Experimental results

Na2H2P2O6(H2O)6 (at 589 nm, least principal value) | experimental | refractive index 1.4855
Ni (at 4762 nm) | experimental | refractive index 5.4
Sr2SiO4 (at 589 nm, greatest principal value) | experimental | refractive index 1.756
CoRhFeO4 (Fd-3m, ceramic, spinel, approximate, visible to near infrared) | experimental | refractive index 3
Na3.06K0.97Mg0.38Ca0.05Sr0.03Ba0.02Al5.15Si30.86O72(H2O)17.25 (at 589 nm, ferrierite, natural sample, analysed composition, greatest principal value) | experimental | refractive index 1.477
KAlSiO4 (P6322, at 589 nm, kaliophilite, in the basal plane) | experimental | refractive index 1.537
Cu2Fe2(AsO4)2(OH)4(H2O) (at 589 nm, chenevixite, single value) | experimental | refractive index 1.96
Ta2O5 (film, at 550 nm, electron-beam evaporated or sputtered) | experimental | refractive index 2.16
CsBH4 (at 589.6 nm, fcc) | experimental | refractive index 1.498
TlCl (at 10600 nm) | experimental | refractive index 2.193
(ZrO2)0.89(Y2O3)0.11 (at 632.8 nm, cubic) | experimental | refractive index 2.1581
Pb0.93La0.07(Zr0.65Ti0.35)0.9825O3 (film, at 632.8 nm, polycrystalline, RF sputtered, target composition) | experimental | refractive index 2.49
KBr (infrared window) | experimental | refractive index 1.53
Al2O3 (at 590 nm, sapphire) | experimental | refractive index 1.764
CaSiO3 (at 589 nm, wollastonite-Tc (triclinic), middle principal value) | experimental | refractive index 1.63
Na3SrPO4CO3 (at 589 nm, greatest principal value) | experimental | refractive index 1.565
K0.45Ba0.55Al1.55Si2.45O8 (at 589 nm, hyalophane, natural mineral, Cn55, middle principal value) | experimental | refractive index 1.572
CuGaS2 (at 10600 nm, tetragonal, along c) | experimental | refractive index 2.4201
SiC (at 690 nm, 298 K) | experimental | refractive index 2.62
ZrO2 (P21/c, at 589 nm, baddeleyite, natural mineral) | experimental | refractive index 2.19
LiNbO3 (at 1152.3 nm, grown from congruent melt, Li/Nb = 0.946, in the basal plane, 293 K) | experimental | refractive index 2.2273
Y2O3 (at 4000 nm) | experimental | refractive index 1.86
Al2SiO5 (P-1, at 589 nm, kyanite, average of the mineral's range, middle principal value) | experimental | refractive index 1.721
NaCl (rock salt, infrared window) | experimental | refractive index 1.52
(NH4)2SiF6 (at 656 nm, cubic) | experimental | refractive index 1.3682
BaCl2(H2O)2 (monoclinic, red light, least principal value) | experimental | refractive index 1.627
Pb2CuCl2(OH)4 (P4mm, at 589 nm, diaboleite, in the basal plane) | experimental | refractive index 1.98
K8CaSi10O25 (at 589 nm, hexagonal, in the basal plane) | experimental | refractive index 1.551
InSb (at 1000 nm) | experimental | refractive index 4.27
NaF (at 656 nm, villiaumite) | experimental | refractive index 1.3246
MgB6O10(H2O)5 (at 589 nm, aksaite, least principal value) | experimental | refractive index 1.472
NH4Rh(SO4)2(H2O)12 (at 589 nm, alum) | experimental | refractive index 1.515